According to lab measurements, Ce2RhIn7.9Sn0.1 has a Néel temperature of 1.8 K.
In the laboratory, BaCo2(AsO4)2 (R-3, helimagnetic order) shows a Néel temperature of 5.4 K.
In the laboratory, Fe0.6Al0.4 (approximate) shows a Néel temperature of 27 K.
In the laboratory, FeSn (P6/mmm, B35) shows a Néel temperature of 370 K.
In the laboratory, Ho (P63/mmc, cph, incommensurate) shows a Néel temperature of 132 K.
According to lab measurements, Fe2TiO4 (ulvöspinel) has a Néel temperature of 121 K.
According to lab measurements, TbCu2Ge2 has a Néel temperature of 15 K.
In the laboratory, DyFeO3 (perovskite, rare-earth sublattice ordering, not Fe) shows a Néel temperature of 3.7 K.
According to lab measurements, FeCl2 (hexagonal magnetic-ion lattice) has a Néel temperature of 24 K.
According to lab measurements, DyNi2B2C (I4/mmm, LuNi2B2C type) has a Néel temperature of 11 K.
In the laboratory, MnOOH shows a Néel temperature of 40 K.
According to lab measurements, HoAlO3 has a Néel temperature of 0.16 K.
In the laboratory, SrCrO2H (G-type) shows a Néel temperature of 380 K.
In the laboratory, Nd (P63/mmc, dhcp, hexagonal sites; cubic sites order at 7.5 K) shows a Néel temperature of 20 K.
According to lab measurements, DyMo6S8 (Chevrel) has a Néel temperature of 0.4 K.
According to lab measurements, ZnFeF5(H2O)2 (inverse weberite, one-dimensional magnetism) has a Néel temperature of 9 K.
In the laboratory, N2H6FeF5 (powder, three-dimensional ordering of chains) shows a Néel temperature of 9 K.
In the laboratory, DyFeO3 shows a Néel temperature of 646 K.
According to lab measurements, CrN (distorted cubic) has a Néel temperature of 273 K.
According to lab measurements, Ni3V2O8 (approximate, onset of incommensurate spin-density-wave order, zero field) has a Néel temperature of 9 K.
In the laboratory, CaMnO3 (perovskite, G-type antiferromagnet) shows a Néel temperature of 120 K.
In the laboratory, CaFe5O7 shows a Néel temperature of 373 K.
In the laboratory, CaV2O4 (as-grown, Ca-deficient (Ca content 0.99), at 1 T) shows a Néel temperature of 66 K.
According to lab measurements, Cr0.8Mn0.2Sb (P63/mmc, NiAs type, ferromagnetic-antiferromagnetic transition at 170-180 K) has a Néel temperature of 588 K.
According to lab measurements, HoAs (Fm-3m, NaCl type) has a Néel temperature of 4.8 K.
According to lab measurements, UPdIn (P-62m, Fe2P type, onset of c-axis modulated structure; second transition at 8.5 K) has a Néel temperature of 21 K.
In the laboratory, FeOOH (Pnma, goethite) shows a Néel temperature of 403 K.
According to lab measurements, SrMn3P4O14 (P21/c, powder, onset of incommensurate-type order, second transition at lower temperature) has a Néel temperature of 2.2 K.
In the laboratory, GdAs (Fm-3m, NaCl type) shows a Néel temperature of 19 K.
In the laboratory, MnSe shows a Néel temperature of 147 K.
In the laboratory, NaOsO3 (Pnma, GdFeO3 type perovskite, coincides with metal-insulator transition) shows a Néel temperature of 410 K.
According to lab measurements, MnCrF5 (C2/c) has a Néel temperature of 6 K.